Values from experiment

Experiment gives Si (n-type, with Fe, 300 K) a Schottky barrier for electrons of 0.65 eV.